Task: give the experimental result for Ca4Al2O7(SiO2)(H2O)12 (at 589 nm, hexagonal, in the basal plane).
Answer: refractive index 1.538

Q: What refractive index has been measured for Li2K3(NbO3)5 (at 589 nm, middle principal value)?
A: 2.2954.

Task: give the experimental result for Al2O3 (film, at 600 nm, γ).
Answer: refractive index 1.631

Q: What refractive index has been measured for CaAl4O7 (at 589 nm, monoclinic, greatest principal value)?
A: 1.651.